Laboratory data

B (B 1s, relative to Fermi level, for B) | experimental | core-level binding energy 187 eV
K3Fe(CN)6 (3s, for Fe) | experimental | core-level binding energy 94 eV
P (red, 2p, for P) | experimental | core-level binding energy 130.2 eV
Cu2ZnSnS4 (film, 2p1/2; pulsed laser deposited, annealed, for Cu) | experimental | core-level binding energy 953 eV